Experimental results

ZnO (Al-doped (AZO), bulk, 300 K) was studied experimentally, and its thermal conductivity equals 34 W/(m K).
As measured, ZrC (Fm-3m, NaCl type) is found to have a thermal conductivity of 21 W/(m K).
As measured, Ag (99.99% pure, 200 K) is found to have a thermal conductivity of 400 W/(m K).
As measured, Al (298 K) is found to have a thermal conductivity of 234 W/(m K).
As measured, SiC (polycrystal, β, cubic, CVD, along growth direction, mean of seven slices) is found to have a thermal conductivity of 345 W/(m K).
InSb (1e+16 carriers per cm³, p-type, 273 K) was studied experimentally, and its thermal conductivity equals 17 W/(m K).
MgO (ceramic, rough guide value, 373 K) was studied experimentally, and its thermal conductivity equals 36 W/(m K).
As measured, AlN (manufacturer's data) is found to have a thermal conductivity of 170 W/(m K).
Cu3AsS4 (Pmn21, enargite, 300 K) was studied experimentally, and its thermal conductivity equals 3.2 W/(m K).
As measured, Tm (293 K) is found to have a thermal conductivity of 17 W/(m K).
As measured, U (β, 978 K) is found to have a thermal conductivity of 46 W/(m K).
As measured, KMg3(AlSi3O10)F2 (fluorphlogopite, perpendicular to cleavage plane, along c) is found to have a thermal conductivity of 0.55 W/(m K).
Y3Al5O12 (ceramic) was studied experimentally, and its thermal conductivity equals 14 W/(m K).
As measured, Al2O3 (ceramic, 99.5% pure, 298 K) is found to have a thermal conductivity of 36 W/(m K).
As measured, Na (298 K) is found to have a thermal conductivity of 131 W/(m K).
TiO2 (P42/mnm, rutile, in the basal plane, 300 K) was studied experimentally, and its thermal conductivity equals 7.4 W/(m K).
As measured, TiO2 (ceramic, corrected to zero porosity, 1473 K) is found to have a thermal conductivity of 3.3 W/(m K).
HfAl3 was studied experimentally, and its thermal conductivity equals 29 W/(m K).
Y (293 K) was studied experimentally, and its thermal conductivity equals 14 W/(m K).
Zr (98% purity, 10 K) was studied experimentally, and its thermal conductivity equals 29 W/(m K).
Cu2Te (polycrystal, spark plasma sintered, approximate, 600 K) was studied experimentally, and its thermal conductivity equals 1.2 W/(m K).
As measured, KBr (polycrystal, pressed at 8,000 atm, 273 K) is found to have a thermal conductivity of 3.8 W/(m K).
Bi2Te3 (thermoelectric grade, p- or n-type, 300 K) was studied experimentally, and its thermal conductivity equals 2 W/(m K).
As measured, Ag (293 K) is found to have a thermal conductivity of 458 W/(m K).